## NdSe (Fm-3m, cubic)
Experimental results
magnetic order: antiferromagnetic

## LuFeO3 (P63cm, film, hexagonal, non-collinear 120 degree, canted along c)
Experimental results
magnetic order: antiferromagnetic

## Dy2Ba4Cu7O15 (R2-4-7 structure, 2-D bilayer ordering of Dy moments)
Experimental results
magnetic order: antiferromagnetic

## Ni0.65Rh0.35 (approximate composition, about 35 at.% Rh)
Experimental results
magnetic order: ferromagnetic

## NdFe4As12 (Im-3, filled skutterudite)
Experimental results
magnetic order: ferromagnetic

## Eu (at low temperature)
Experimental results
magnetic order: antiferromagnetic

## Co3AlC0.59 (Pm-3m, perovskite)
Experimental results
magnetic order: ferromagnetic

## ZrZn2 (weak ferromagnet)
Experimental results
magnetic order: ferromagnetic